composition, source, optical gap [eV]
"Ca0.55Bi0.3MoO4 (ceramic, indirect, diffuse reflectance Tauc plot)", experimental, 3.11
"C (amorphous, film, a-C, dc magnetron sputtered at 50 W)", experimental, 0.5
"Gd2O3 (approximate value, optical)", experimental, 5.5
"NiO (film, 20 nm thick, DC sputtered at 16.67% O2, annealed in O2 at 500 °C, UV-Vis-NIR spectrophotometry, 298 K)", experimental, 4.09
"C (amorphous, film, diamond-like amorphous carbon, amorphous diamond film deposited with ArF excimer laser)", experimental, 2.6
"GeTe (amorphous, Tauc gap, 298 K)", experimental, 0.7
"Cu2ZnSnSe4 (film, solar cell absorber, 298 K)", experimental, 1.0
"ZnO (direct, melt-grown, annealed in air at 1000 C, possibly lowered by excitonic absorption, optical absorption, 298 K)", experimental, 3.18
"C (film, diamond-like amorphous carbon, pulsed laser-arc, deposited at 350 C, 20% sp3, graphitised)", experimental, 0.36
"CrSi2 (film, indirect transition, Tauc, 298 K)", experimental, 0.34
"LiNbO3 (direct, stoichiometric composition)", experimental, 3.68
"Ta2O5 (film, undamaged region, indirect-type Tauc exponent, Tauc plot)", experimental, 4.02
"Li0.012V2O5 (film, indirect, polycrystalline, 5 nm grains, optical absorption extrapolation)", experimental, 2.23
"K0.44Bi0.44Ba0.12TiO3 (ceramic, direct-gap Tauc extrapolation, UV-visible Tauc plot)", experimental, 3.09
"K2Ta2O6 (powder, described as N-doped, UV-vis diffuse reflectance)", experimental, 4.8
"ZrO2 (P42/nmc, tetragonal)", experimental, 5.87
"Zn0.7Mg0.3O (P63mc, film, wurtzite, nominal composition, grown at 750 C, optical transmission, 298 K)", experimental, 3.73
"Sn0.884Mg0.116O2 (P42/mnm, film, rutile, sputtered, annealed at 500 °C in air, nominal oxygen content, Tauc plot)", experimental, 4.14
"SnO2 (film, undoped, sol-gel, 7.6 nm crystallites, UV-visible spectroscopy)", experimental, 3.86
"SnO2 (film, cassiterite, CVD film, optical transmission)", experimental, 3.9
GaP (onset of absorption), experimental, 2.2
Cd3In2Te6 (p-type), experimental, 1.16
"Sb2S3 (amorphous, film, as-deposited, chemical bath)", experimental, 1.86
"Si (amorphous, film, hydrogenated a-Si:H, approximate)", experimental, 1.72